[measured] Co(NH3)6Cl2 (for Co): effective paramagnetic moment = 5.3 μB
[measured] K3Mn(CN)6 (from magnetic susceptibility of the solid, for Mn): effective paramagnetic moment = 3.2 μB
[measured] TbOs4P12 (Im-3, filled skutterudite, per formula unit, one rare-earth atom, for Tb): effective paramagnetic moment = 11 μB
[measured] Er2O2Bi (I4/mmm, ThCr2Si2 type, for Er): effective paramagnetic moment = 9.9 μB
[measured] Yb0.85Sc0.15CuAl (P-62m, Fe2P type, high-temperature Curie-Weiss fit, up to 1000 K, for Yb): effective paramagnetic moment = 4.3 μB
[measured] KCrF4 (polycrystal, α, Curie-Weiss fit above 250 K, for Cr): effective paramagnetic moment = 3.8 μB
[measured] CeOs4Sb12 (Im-3, filled skutterudite, for Ce): effective paramagnetic moment = 1.9 μB
[measured] Ni (paramagnetic state above Curie point, for Ni): effective paramagnetic moment = 1.6 μB
[measured] CeB6 (for Ce): effective paramagnetic moment = 2.5 μB
[measured] URh2Ge2 (for U, in the basal plane): effective paramagnetic moment = 1.2 μB
[measured] Pr (for Pr): effective paramagnetic moment = 3.6 μB
[measured] Li5PuO6 (for Pu, 4 to 300 K): effective paramagnetic moment = 0.34 μB